Reported measurements

[measured] BeO (ceramic, 99.5% BeO, density 2.80 g/cm3): heat capacity = 26.2 J/(mol K)
[measured] Zn (P63/mmc, hcp, 273 K): heat capacity = 25.1 J/(mol K)
[measured] Fe (mean over 0 to 100 C, 273 to 373 K): heat capacity = 26 J/(mol K)
[measured] HfBr4 (298.15 K): heat capacity = 127.6 J/(mol K)
[measured] CuP2 (P21/c, 298.15 K): heat capacity = 71.1 J/(mol K)
[measured] W (at STP): heat capacity = 24.6 J/(mol K)
[measured] Ru (298 K): heat capacity = 24.3 J/(mol K)
[measured] Ag (fcc, 298 K): heat capacity = 25.35 J/(mol K)
[measured] Tl (300 K): heat capacity = 27.2 J/(mol K)
[measured] BeAlSiO4(OH) (euclase, 298.15 K): heat capacity = 126.7 J/(mol K)
[measured] CaSO4(H2O)2 (298.15 K): heat capacity = 186.2 J/(mol K)
[measured] NbC0.88 (ordered state, 298.16 K): heat capacity = 34.73 J/(mol K)